YbAlB₄ is a metal, with no bandgap.

For YbMo₆Se₈, the bandgap is zero.